## NaAlSi2O6(H2O) (analcite, natural sample)
Lab-measured results
density: 2.2 g/cm³

## Pu (δ, fcc)
Lab-measured results
density: 16 g/cm³

## ZnO (zincite, specific gravity of natural mineral)
Lab-measured results
density: 5.5 g/cm³

## ZrSiO4 (I41/amd, zircon, average specific gravity)
Lab-measured results
density: 4.7 g/cm³

## U2N3 (β, hexagonal)
Lab-measured results
density: 12 g/cm³

## Al2O3 (amorphous, film, anodic oxide on Al)
Lab-measured results
density: 3.1 g/cm³

## NaMg3Al6(OH)4(BO3)3Si6O18 (dravite)
Lab-measured results
density: 3 g/cm³

## AgSbS2
Lab-measured results
density: 5.2 g/cm³

## Na2HAsO4(H2O)12 (given as specific gravity)
Lab-measured results
density: 1.7 g/cm³

## BaSe3Ge (orthorhombic)
Lab-measured results
density: 5 g/cm³

## CaV6O16(H2O)9 (hewettite)
Lab-measured results
density: 2.5 g/cm³

## Ge2P2Se6 (amorphous, glass)
Lab-measured results
density: 3.9 g/cm³

## Al (commercial-purity 1060 aluminium)
Lab-measured results
density: 2.7 g/cm³

## Ti (commercially pure, grade 1)
Lab-measured results
density: 4.5 g/cm³

## Tm (298 K)
Lab-measured results
density: 9.3 g/cm³

## GaSb (F-43m, zinc blende, 300 K)
Lab-measured results
density: 5.6 g/cm³

## CaAl4O7 (C2/c, grossite, calculated from X-ray cell)
Lab-measured results
density: 2.9 g/cm³

## KH2AsO4
Lab-measured results
density: 2.9 g/cm³

## NbCoNiSn (Fm-3m, polycrystal, full-Heusler, 98.48% dense, spark plasma sintered, nominal composition)
Lab-measured results
density: 9.3 g/cm³

## CrSi2 (300 K)
Lab-measured results
density: 5 g/cm³

## GeS (Pnma, orthorhombic, calculated from the unit cell)
Lab-measured results
density: 4.2 g/cm³

## Cu(IO3)2 (β, triclinic)
Lab-measured results
density: 4.9 g/cm³

## Si3N4 (amorphous, film, CVD from SiH4+NH3 at 1100 C)
Lab-measured results
density: 2.9 g/cm³

## Si3N4 (theoretical (fully dense))
Lab-measured results
density: 3.2 g/cm³

## Al2O3 (R-3c, corundum, calculated from unit cell)
Lab-measured results
density: 4 g/cm³

## H3PO2 (298 K)
Lab-measured results
density: 1.5 g/cm³

## Cu (vacuum-distilled, compressed, 293 K)
Lab-measured results
density: 8.9 g/cm³

## NaAlSi2O6 (jadeite, specific gravity)
Lab-measured results
density: 3.3 g/cm³

## PrN (theoretical density, cubic)
Lab-measured results
density: 7.5 g/cm³

## CaF2 (Fm-3m, fluorite, red synthetic stone, probably doped)
Lab-measured results
density: 3.2 g/cm³

## K4Sc2(OH)2Si4O12 (Pbam)
Lab-measured results
density: 2.8 g/cm³

## Ca31Sn20 (I4/mcm, Pt20Pu31 type, directly measured, not X-ray density)
Lab-measured results
density: 3.7 g/cm³